Values from experiment

Q: What unit cell has been measured for ZnGa2Te4?
A: a = 5.92 Å, c = 11.85 Å.

Task: give the experimental result for Cu2CdSnS4 (I-42m, stannite, 300 K).
Answer: unit cell a = 5.59 Å, c = 10.83 Å

Q: What unit cell has been measured for Mn4Si7?
A: c = 17.46 Å.

Task: give the experimental result for Eu2SiO4 (β, orthorhombic Pnma).
Answer: unit cell a = 7.14 Å, b = 5.67 Å, c = 9.77 Å

Q: What unit cell has been measured for Cs2O3 (I-43d, cubic D7_3)?
A: a = 9.86 Å.

Task: give the experimental result for Tl2Ba2CaCu2O8 (tetragonal Tl-2212).
Answer: unit cell a = 3.86 Å, c = 29.39 Å

Q: What unit cell has been measured for VSi2 (P6222, C40)?
A: a = 4.57 Å, c = 6.37 Å.

Task: give the experimental result for TiCl3 (δ).
Answer: unit cell a = 6.13 Å, c = 17.4 Å

Task: give the experimental result for AmSiO4 (I41/amd, ZrSiO4 type).
Answer: unit cell a = 6.87 Å, c = 6.2 Å

Task: give the experimental result for Tb (hexagonal).
Answer: unit cell a = 3.6 Å

Q: What unit cell has been measured for Mg2SiO4 (forsterite)?
A: a = 5.99 Å, b = 4.78 Å, c = 10.26 Å.

Task: give the experimental result for TaMn2 (P63/mmc, MgZn2 type (C14)).
Answer: unit cell c = 7.95 Å